With a band gap of approximately 0.27 eV, NiS₂ is a narrow-gap material.

NdMo₆S₈ is a metallic conductor, and has no band gap.